Experimental results

Mg9(SiO4)4(OH)2 (clinohumite, Hill average of single-crystal elastic constants) by measurement -> bulk modulus 125 GPa
Tm (adiabatic, 293 K) by measurement -> bulk modulus 45 GPa
NaBr (Fm-3m, rock salt, isothermal, from single-crystal constants, 295 K) by measurement -> bulk modulus 19 GPa
SnO2 (P42/mnm, cassiterite (rutile), isothermal, K' fixed at 7, 298 K) by measurement -> bulk modulus 218 GPa